GdMgAl11O19 (magnetoplumbite, 298 K) was studied experimentally, and its thermal conductivity equals 1.9 W/(m K).
As measured, W (200 K) is found to have a thermal conductivity of 185 W/(m K).
As measured, SiO2 (quartz, along c, 800 K) is found to have a thermal conductivity of 4.2 W/(m K).
WC was studied experimentally, and its thermal conductivity equals 80 W/(m K).
As measured, Al2O3 (ceramic, 99.6% pure, 3.88 g/cm3, 373 K) is found to have a thermal conductivity of 26 W/(m K).
As measured, Be (grade S-200) is found to have a thermal conductivity of 220 W/(m K).
H2O (ice Ih, 153.15 K) was studied experimentally, and its thermal conductivity equals 4.2 W/(m K).
As measured, Al6Si2O13 (mullite, 673 K) is found to have a thermal conductivity of 4.2 W/(m K).
HfB2 was studied experimentally, and its thermal conductivity equals 104 W/(m K).
Hg (solid, in the basal plane, 200 K) was studied experimentally, and its thermal conductivity equals 26 W/(m K).
As measured, Mn3O4 (ceramic, bulk density 4.21 g/cm3, not fully dense, 422 K) is found to have a thermal conductivity of 5.9 W/(m K).
Pr (hexagonal, 293 K) was studied experimentally, and its thermal conductivity equals 12 W/(m K).
As measured, Ti2AlN (211 MAX phase, lattice part, sample b, 298 K) is found to have a thermal conductivity of 11 W/(m K).
As measured, Gd3Sc2Ga3O12 (Cr-doped) is found to have a thermal conductivity of 5.6 W/(m K).
As measured, Co (100 K) is found to have a thermal conductivity of 165 W/(m K).
As measured, Cu (99.9-99.95% purity) is found to have a thermal conductivity of 400 W/(m K).
ZrC (cubic face-centered) was studied experimentally, and its thermal conductivity equals 38 W/(m K).
Ti (commercial-purity titanium, 1173 K) was studied experimentally, and its thermal conductivity equals 24 W/(m K).
As measured, Kr (Fm-3m, fcc, 20 K) is found to have a thermal conductivity of 1.2 W/(m K).
Cu (oxygen-free high-conductivity grade) was studied experimentally, and its thermal conductivity equals 385 W/(m K).
As measured, Cd (along c, 298 K) is found to have a thermal conductivity of 83 W/(m K).
As measured, Zr (673 K) is found to have a thermal conductivity of 20 W/(m K).
ZrH1.9 (ε) was studied experimentally, and its thermal conductivity equals 30 W/(m K).
Al2O3 (ceramic, dense ceramic) was studied experimentally, and its thermal conductivity equals 25 W/(m K).